{"formula": "Yb6V4W2O21 (Fd-3m, cubic)", "source": "lab-measured", "unit cell": "a = 10.093 Å"}
{"formula": "KH2PO4 (at the phase transition temperature, 123 K)", "source": "lab-measured", "unit cell": "a = 7.426 Å, c = 6.93 Å"}
{"formula": "PtSb2 (cP12)", "source": "lab-measured", "unit cell": "a = 6.44 Å"}
{"formula": "BaZnFeF7 (high-temperature BaZnFeF7 type)", "source": "lab-measured", "unit cell": "a = 5.603 Å, b = 9.971 Å, c = 9.584 Å"}
{"formula": "ThGeO4 (I41/amd, zircon (β), hydrothermally prepared)", "source": "lab-measured", "unit cell": "a = 7.238 Å, c = 6.53 Å"}
{"formula": "ErCrO3 (orthorhombic)", "source": "lab-measured", "unit cell": "a = 5.221 Å"}
{"formula": "Mo5Si3 (T1 tetragonal)", "source": "lab-measured", "unit cell": "a = 9.642 Å, c = 4.905 Å"}
{"formula": "Nd6MnGe2S14 (hexagonal)", "source": "lab-measured", "unit cell": "a = 10.13 Å"}
{"formula": "Pr1.87Ce0.13CuO4 (I4/mmm, T')", "source": "lab-measured", "unit cell": "a = 3.953 Å"}
{"formula": "K3Cu5AlO2(AsO4)4 (dmisokolovite, monoclinic)", "source": "lab-measured", "unit cell": "a = 17.085 Å, b = 5.719 Å, c = 16.533 Å"}
{"formula": "K2Ca(SO4)2(H2O) (syngenite)", "source": "lab-measured", "unit cell": "a = 9.78 Å, b = 7.15 Å, c = 6.25 Å"}
{"formula": "RbHoO2 (R-3m, α-NaFeO2 type)", "source": "lab-measured", "unit cell": "a = 3.46 Å, c = 19.4 Å"}
{"formula": "Sn0.5Pt0.5O2 (P42/mnm, powder, rutile)", "source": "lab-measured", "unit cell": "a = 4.63 Å, c = 3.176 Å"}
{"formula": "(La0.98Ba0.02)2CuO4 (orthorhombic)", "source": "lab-measured", "unit cell": "a = 3.786 Å, b = 3.811 Å, c = 13.17 Å"}
{"formula": "Ca16Al8(OH)54(CO3)(H2O)21 (hydrocalumite, monoclinic cell)", "source": "lab-measured", "unit cell": "a = 9.9 Å, b = 11.4 Å, c = 16.8 Å"}
{"formula": "Li2MoO4", "source": "lab-measured", "unit cell": "a = 14.33 Å, c = 9.584 Å"}
{"formula": "Cu0.335Se0.582(HSeO3)2CuCl3(H2O)3 (Pbn2_1 setting, 296 K)", "source": "lab-measured", "unit cell": "a = 7.175 Å, b = 9.074 Å, c = 17.725 Å"}
{"formula": "SiV3 (Pm-3n, A15, with 1.3% Fe, Mn)", "source": "lab-measured", "unit cell": "a = 4.72 Å"}
{"formula": "HgBa2CaCu2O6 (film, Hg-1212, c-axis film on LaAlO3)", "source": "lab-measured", "unit cell": "c = 12.7 Å"}
{"formula": "Cu (polycrystal, electropolished, commercial-purity copper M1)", "source": "lab-measured", "unit cell": "a = 3.615 Å"}
{"formula": "Cs4Ba(PO3)6 (P31c)", "source": "lab-measured", "unit cell": "a = 11.549 Å, c = 9.114 Å"}
{"formula": "CeIrIn5 (P4/mmm, HoCoGa5 type)", "source": "lab-measured", "unit cell": "a = 4.67 Å, c = 7.5 Å"}
{"formula": "BaFe12O19 (film, M-type hexaferrite, LPE film on sapphire, 298 K)", "source": "lab-measured", "unit cell": "c = 23.23 Å"}
{"formula": "NaAlSi3O8 (low albite)", "source": "lab-measured", "unit cell": "a = 8.144 Å, b = 12.787 Å, c = 7.16 Å"}
{"formula": "NbB2 (P6/mmm, AlB2 type)", "source": "lab-measured", "unit cell": "a = 3.11 Å, c = 3.268 Å"}
{"formula": "CaNi0.33Ta0.67O3 (perovskite, pseudocubic cell, orthorhombic)", "source": "lab-measured", "unit cell": "a = 3.93 Å"}
{"formula": "Co2Ti (α cF24)", "source": "lab-measured", "unit cell": "a = 6.7 Å"}
{"formula": "BaSO4 (orthorhombic)", "source": "lab-measured", "unit cell": "a = 8.881 Å, b = 5.452 Å, c = 7.154 Å"}
{"formula": "NiAs (P63/mmc, NiAs type)", "source": "lab-measured", "unit cell": "a = 3.61 Å, c = 5.02 Å"}
{"formula": "KN3 (I4/mcm)", "source": "lab-measured", "unit cell": "a = 6.113 Å, c = 7.094 Å"}
{"formula": "Er6MnSi2S14 (hexagonal structure)", "source": "lab-measured", "unit cell": "a = 9.74 Å, c = 5.64 Å"}
{"formula": "MnAs (hexagonal)", "source": "lab-measured", "unit cell": "a = 3.74 Å, c = 5.75 Å"}